Values from experiment

According to lab measurements, TaSe3 (Se(5)-Se(6) pair, for Se-Se) has a bond length of 2.5 Å.
In the laboratory, Ga9Tl3O2S13 (P-6, Ga(1) site, shortest, for Ga-S) shows a bond length of 2.244 Å.
According to lab measurements, SiO2 (Cc, α-tridymite, Si5 site, mean over SiO4 tetrahedron, for Si-O) has a bond length of 1.599 Å.
In the laboratory, Bi1.8Ce0.2Mo3O12 (powder, ordered defect scheelite, Mo(2)-O(1) bond, for Mo-O) shows a bond length of 1.63 Å.
According to lab measurements, OsCl4 (Cmmm, high-temperature form, terminal Cl, for Os-Cl) has a bond length of 2.261 Å.
In the laboratory, ZnF2 (rutile type, the four equal bonds of the octahedron, for Zn-F) shows a bond length of 2.04 Å.
According to lab measurements, MgInCu4 (F-43m, for Mg-In) has a bond length of 3.06 Å.
In the laboratory, Pd(CN)2(NH3)2 (P21/c, cis, monoclinic, mean, for Pd-N) shows a bond length of 2.081 Å.